By experiment, one obtains for Cr2Se3 (monolayer, MBE-grown, annealed at 300 C) a unit cell of a = 3.6 Å.

By experiment, one obtains for AlPO4 (berlinite, α-quartz type) a unit cell of a = 4.942 Å, c = 10.97 Å.